Measurements on Al2O3 (engineering material, density 3.8 g/cm3) yield a Young's modulus of 345 GPa.